Reported measurements

| compound | shear modulus [GPa], lab-measured |
|---|---|
| Nd (polycrystal, 300 K) | 18 |
| Fe (soft, 293 K) | 82 |
| Ag (isotropic) | 27 |
| BaF2 | 26 |
| Co (α, hcp) | 75 |
| Th (average of experimental values, 298 K) | 28 |
| Sc (polycrystal, 296 K) | 29 |
| W (bcc) | 155 |